[lab-measured] BeAlSiO4(OH) (euclase, mineral specific gravity): density = 3.04 g/cm³
[lab-measured] BeO (bromellite, 299 K): density = 3.008 g/cm³
[lab-measured] BiSe: density = 7.98 g/cm³
[lab-measured] AlCl3(H2O)6 (R-3c, trigonal): density = 1.666 g/cm³
[lab-measured] CsCdErTe3 (orthorhombic, calculated from X-ray cell): density = 6.016 g/cm³
[lab-measured] Tb3Fe5O12 (Ia-3d, garnet): density = 6.533 g/cm³
[lab-measured] MgF2 (P42/mnm, SnO2 type): density = 3.148 g/cm³
[lab-measured] Ba3NiNb2O9 (P-3m1, 1:2 ordered hexagonal perovskite, theoretical density from lattice parameters): density = 6.554 g/cm³
[lab-measured] Co (298 K): density = 8.84 g/cm³
[lab-measured] FeCr2S4 (daubréelite): density = 3.83 g/cm³
[lab-measured] Cu2CoGeSe4 (orthorhombic): density = 5.58 g/cm³
[lab-measured] LuCl3 (monoclinic, 298 K): density = 3.98 g/cm³
[lab-measured] KCN (P213, cubic): density = 1.56 g/cm³
[lab-measured] Mn(NO3)2 (orthorhombic, 298 K): density = 2.2 g/cm³
[lab-measured] SiO2 (amorphous, film, epitaxial-process deposited oxide): density = 2.3 g/cm³
[lab-measured] Zn3Sb2 (orthorhombic): density = 6.327 g/cm³
[lab-measured] Nd (hexagonal, 273 K): density = 6.9 g/cm³
[lab-measured] Se4S4: density = 3.29 g/cm³
[lab-measured] LiNO3 (R-3c, trigonal (G0_1)): density = 2.36 g/cm³
[lab-measured] AuI (P42/ncm, tetragonal): density = 8.25 g/cm³
[lab-measured] Sb2Se3 (orthorhombic): density = 5.84 g/cm³
[lab-measured] NaAlAs2O7 (monoclinic, X-ray density): density = 4.05 g/cm³
[lab-measured] Cu2SrGeS4 (trigonal, from lattice parameters): density = 4.12 g/cm³
[lab-measured] Te(OH)6 (P21/c, monoclinic, directly measured density): density = 3.06 g/cm³